Reported measurements

composition & method & unit cell \\
\hline
ZrSe2 (octahedral coordination) & experiment & a = 3.77 Å, c = 6.138 Å \\